- NaGe (mP32): unit cell (experimental) a = 12.33 Å, b = 6.7 Å, c = 11.42 Å
- Ca6Al2(SO4)3(OH)12(H2O)26 (P63/mmc, ettringite): unit cell (experimental) a = 11.26 Å, c = 21.49 Å
- VS4 (patronite): unit cell (experimental) a = 12.11 Å, b = 10.42 Å, c = 6.78 Å
- Ag12Pb13Mn11Sb44S96 (lasmanisite, orthorhombic): unit cell (experimental) a = 13.05 Å, b = 16.26 Å, c = 19.36 Å
- KAlSiO4 (kalsilite, hexagonal): unit cell (experimental) a = 5.16 Å, c = 8.7 Å
- GdBrH2 (R-3m): unit cell (experimental) a = 3.82 Å, c = 31 Å
- Cu5Zn8 (I-43m, γ (D8_2)): unit cell (experimental) a = 8.86 Å
- (NH4)2MgF4 (I4/mmm, K2NiF4 type): unit cell (experimental) a = 4.07 Å, c = 13.88 Å
- YbCO3 (orthorhombic): unit cell (experimental) a = 8.13 Å, b = 5.87 Å, c = 4.98 Å
- Dy0.2Ho0.8Al2: unit cell (experimental) a = 7.81 Å
- Co0.476Pt0.524 (fcc, disordered): unit cell (experimental) a = 3.78 Å
- Co2SiO4 (powder, olivine): unit cell (experimental) a = 4.78 Å, b = 10.31 Å, c = 6 Å
- Ce (Im-3m, δ, bcc, 1030 K): unit cell (experimental) a = 4.12 Å
- CeFe10.8Ti1.2 (I4/mmm, ThMn12 type): unit cell (experimental) a = 8.54 Å, c = 4.79 Å
- Ni50Mn25Ga23Fe2 (Fm-3m, polycrystal, L2_1 austenite, as-spun fibre, nominal composition, 298 K): unit cell (experimental) a = 5.83 Å